Measurements on BaTiO3 (4mm) yield a piezoelectric coefficient d33 of 85.6 pC/N.